Measured properties

MgCl2(H2O)6 (bischofite) by measurement -> melting point 118 °C
FeS by measurement -> melting point 1173 °C
TiO2 (tetragonal) by measurement -> melting point 1825 °C
Al (fcc) by measurement -> melting point 660.2 °C